composition & method & hole mass [m_e] \\
\hline
Pb0.83Sn0.17Te (Fm-3m, rock-salt, transverse) & experiment & 0.014 \\
PbTe (band edge, longitudinal, 4 K) & experiment & 0.31 \\
GaSb (B along [111], heavy holes) & experiment & 0.36 \\
ZnO (P63mc, wurtzite, 298 K) & experiment & 0.6 \\
GaAs (F-43m, zincblende, heavy holes) & experiment & 0.35 \\
InSb (from low-temperature measurements) & experiment & 0.4 \\
InAs (light holes) & experiment & 0.023 \\
Ag2Te (β, cubic) & experiment & 1.5 \\